By experiment, one obtains for Al2O3 (R-3c, corundum, ruby, 0.05 wt% Cr2O3, 298 K) a Knoop hardness of 2000 kgf/mm².

By experiment, one obtains for C ((111) face, diamond, 300 K) a Knoop hardness of 11000 kgf/mm².

By experiment, one obtains for HfC ((001) face, along [1-10], 298 K) a Knoop hardness of 2500 kgf/mm².

Measurements on Ti ((10-10) face, α, 100 g load, long axis of indenter parallel to c, crystal B) yield a Knoop hardness of 32 kgf/mm².

By experiment, one obtains for Au a Knoop hardness of 44 kgf/mm².

By experiment, one obtains for SiC (green SiC abrasive grit, 200 g load) a Knoop hardness of 2840 kgf/mm².

Measurements on SiC (ceramic, 2 kg load) yield a Knoop hardness of 1900 kgf/mm².

By experiment, one obtains for La0.18Y1.82O3 (ceramic, cubic) a Knoop hardness of 730 kgf/mm².

By experiment, one obtains for SiO2 (amorphous, fused silica, Corning 7940, 298 K) a Knoop hardness of 500 kgf/mm².

By experiment, one obtains for Mo2C ((0001) face, 100 g load, long diagonal parallel to a1, as-grown, 298 K) a Knoop hardness of 1540 kgf/mm².

Measurements on TaC (120 g load) yield a Knoop hardness of 1630 kgf/mm².

By experiment, one obtains for AlSb a Knoop hardness of 400 kgf/mm².

By experiment, one obtains for Al2O3 (400 K) a Knoop hardness of 1950 kgf/mm².

By experiment, one obtains for LiF (approximate, 600 g load, 298 K) a Knoop hardness of 113 kgf/mm².

By experiment, one obtains for HfC (film, 50 g load, C/Hf ratio 0.9-1.0) a Knoop hardness of 2260 kgf/mm².

Measurements on TlBr (500 g load) yield a Knoop hardness of 12 kgf/mm².

Measurements on SiC ((10-10) face, hexagonal, along [0001]) yield a Knoop hardness of 2300 kgf/mm².

By experiment, one obtains for SiC (F-43m, (100) face, cubic (β), 100 g load, indenter parallel to edge, polished face) a Knoop hardness of 2730 kgf/mm².

Measurements on AlSb (F-43m, sphalerite, 25 g load) yield a Knoop hardness of 395 kgf/mm².

Measurements on Pb (polycrystal, metallurgical lead, 25 g load) yield a Knoop hardness of 4 kgf/mm².

By experiment, one obtains for YC2 (tetragonal) a Knoop hardness of 700 kgf/mm².

Measurements on MgF2 (ceramic, tetragonal) yield a Knoop hardness of 570 kgf/mm².

By experiment, one obtains for Mo (100 g load, mechanically polished) a Knoop hardness of 281 kgf/mm².

By experiment, one obtains for OsSbSe (298 K) a Knoop hardness of 672 kgf/mm².